Na6Si2O7 (at 589 nm, greatest principal value) was studied experimentally, and its refractive index equals 1.529.
CsI (at 10000 nm, approximate value, near 1000 cm-1, 298 K) was studied experimentally, and its refractive index equals 1.74.
Cu (at 1550 nm) was studied experimentally, and its refractive index equals 0.145.
As measured, Na3PO4(H2O)12 (least principal value) is found to have a refractive index of 1.4458.
As measured, Mg6Cr2(CO3)(OH)16(H2O)4 (R-3m, at 589 nm, stichtite, along c) is found to have a refractive index of 1.518.
Ca5(PO4)3F (P63/m, about 1% Nd-doped, along c) was studied experimentally, and its refractive index equals 1.631.
As measured, Cs3Cu2Sr(CNS)7 (at 589 nm, tetragonal, along c) is found to have a refractive index of 1.6982.
Al4SiO8 (at 589.3 nm, mullite, least principal value) was studied experimentally, and its refractive index equals 1.6421.
As measured, Cu3(MoO4)2(OH)2 (at 589 nm, lindgrenite, middle principal value) is found to have a refractive index of 2.002.
As measured, TiO2 (at 589 nm, brookite, single listed index) is found to have a refractive index of 2.6.
As measured, SiC (P63mc, at 620 nm, 6H, in the basal plane, 293 K) is found to have a refractive index of 2.65.
As measured, Ca2Mg5Si8O22(OH)2 (C2/m, at 589 nm, tremolite, greatest principal value) is found to have a refractive index of 1.624.
As measured, (NH4)2Zn(SO4)2(H2O)6 (at 589 nm, Tutton's salt, least principal value) is found to have a refractive index of 1.4888.
As measured, CdS (at 1100 nm, birefringent) is found to have a refractive index of 2.3.
As measured, BeAl2O4 (at 589 nm, chrysoberyl, middle principal value) is found to have a refractive index of 1.747.
LiAlSiO4 (at 589 nm, low eucryptite, mean of principal indices) was studied experimentally, and its refractive index equals 1.58.